formula	thermal conductivity (experimental) [W/(m K)]
Al2O3 (R-3c, ceramic, α, purity 99-99.7 wt%, density 3.6-3.85 g/cm3, 298 K)	30.4
Ti (Im-3m, polycrystal, bcc (β), 1400 K)	24
Cu0.903Zn0.097 (polycrystal, α (fcc), nominal composition, converted from wt% Zn)	184
Mo (1273 K)	98.8